Measured properties

Task: give the experimental result for AgPb4Sb4S10 (at 700 nm, zoubekite, R1, anisotropic section).
Answer: reflectance 34.2 %

Q: What reflectance has been measured for TlAsS2 (P21/c, at 640 nm, lorandite, R2, maximum of anisotropic pair)?
A: 25.5 %.